Values from experiment

When GaS (hexagonal, 298 K) is measured, the formation enthalpy is -209.2 kJ/mol. When CuCN (monoclinic) is measured, the formation enthalpy is 98 kJ/mol. Researchers measured SrCl2 (standard enthalpy, from Born-Haber cycle data) and found that its formation enthalpy is -828 kJ/mol. When NaBO2 (298.15 K) is measured, the formation enthalpy is -977 kJ/mol.